Table 5. Forbidden gap of some solids
Material	E_g (eV)
U3Ni3Sb4	0.27
nickel chromite	1.8